CaF2 (for Ca-F) | lab-measured | bond length 2.365 Å
MgZn2 (P21/m, η', distorted Ni2In type, precipitate in Al-Zn-Mg alloy, for Zn-Zn) | lab-measured | bond length 2.63 Å
YBa2Cu3O7 (orthorhombic, Y-O(3) bond, for Y-O) | lab-measured | bond length 2.3843 Å
NbO2 (I41/a, low-temperature tetragonal (distorted rutile), Nb(1)-O(4), for Nb-O) | lab-measured | bond length 2.04 Å
Ba0.6Sr0.4TiO3 (for Ba-O) | lab-measured | bond length 2.802 Å
Cu6Fe2S8Sn (P-4m2, mawsonite, Fe(2) site, for Fe-S) | lab-measured | bond length 2.27 Å
TiO2 (I41/amd, anatase, two longer bonds of octahedron, for Ti-O) | lab-measured | bond length 1.965 Å
VO2 (rutile type, four of the six M-X bonds, for V-O) | lab-measured | bond length 1.921 Å
H2O (P63/mmc, ice Ih, hydrogen-bonded O...O distance, one neighbour along c, for O-O, along c) | lab-measured | bond length 2.752 Å
Co2SiO4 (Pnma, olivine, mean of M(1) octahedron, for Co-O) | lab-measured | bond length 2.119 Å
CaWO4 (I41/a, scheelite, for W-O) | lab-measured | bond length 1.785 Å
Pt(NH3)4CuCl4 (P21/c, Becton's salt, shortest of distorted octahedron, for Cu-Cl) | lab-measured | bond length 2.271 Å
NH4Ag(SCN)2 (P21/c, within AgSCN unit, for S-C) | lab-measured | bond length 1.599 Å
VCrO4 (Cmcm, longer of two distances, for V-O) | lab-measured | bond length 1.8 Å
KNiF3 (cubic perovskite, for Ni-F) | lab-measured | bond length 2.01 Å
Cs2(Pt(CN)4)F0.19 (Immm, intrachain, for Pt-Pt) | lab-measured | bond length 2.886 Å